Measured properties

- CuCrSnSe4 (cubic): unit cell (measured) a = 10.672 Å
- Cr7C3 (hexagonal): unit cell (measured) a = 14.01 Å, c = 4.532 Å
- GeTe (β, cubic, 733 K): unit cell (measured) a = 6.01 Å
- Te2Br (orthorhombic): unit cell (measured) a = 14.922 Å, b = 12.842 Å, c = 4.002 Å
- Mn1.4Fe0.6SiS4 (olivine type): unit cell (measured) a = 12.651 Å, b = 7.361 Å, c = 5.899 Å
- AgHgSI (high-temperature modification, orthorhombic): unit cell (measured) a = 7.728 Å
- Tl2S (C6): unit cell (measured) a = 12.22 Å, c = 18.21 Å
- LaC2 (I4/mmm, CaC2 type, 297 K): unit cell (measured) a = 3.934 Å, c = 6.572 Å
- YSr2Cu3O7 (P4/mmm, 123, O7-delta): unit cell (measured) a = 3.786 Å, c = 11.386 Å
- BaAl9.2O14.8: unit cell (measured) a = 5.6 Å
- Ti (P63/mmc, α, 298 K): unit cell (measured) a = 2.951 Å, c = 4.679 Å
- NdMnO3 (orthorhombic): unit cell (measured) a = 5.414 Å
- Ba3ZnTa2O9 (ceramic, hexagonal ordered perovskite, sintered 1350 C for 2 h): unit cell (measured) c = 7.091 Å
- SiC (F-43m, zincblende): unit cell (measured) a = 4.34 Å
- Rb2GaF5: unit cell (measured) a = 7.49 Å, b = 5.77 Å, c = 11.96 Å
- YBa2Cu3O7: unit cell (measured) a = 3.822 Å, b = 3.891 Å
- Li0.832Fe1.5V0.668O4 (Fd-3m, spinel): unit cell (measured) a = 8.319 Å
- MgAl2O4 (Fd-3m, spinel, synthetic, 299 K): unit cell (measured) a = 8.083 Å
- Tb2O2Bi (I4/mmm, polycrystal, ThCr2Si2 type): unit cell (measured) a = 3.9 Å, c = 13.326 Å
- Zn5(CO3)2(OH)6 (hydrozincite): unit cell (measured) a = 13.48 Å, b = 6.32 Å, c = 5.37 Å
- Hg (R-3m, solid mercury, hexagonal axes, below melting point): unit cell (measured) a = 3.463 Å, c = 6.706 Å
- Tl2Sb6As4S16 (pierrotite): unit cell (measured) a = 38.746 Å, b = 8.816 Å, c = 7.989 Å
- CdGa2O4 (Fd-3m, spinel): unit cell (measured) a = 8.605 Å
- Mo3B2 (tetragonal): unit cell (measured) a = 6 Å, c = 3.1 Å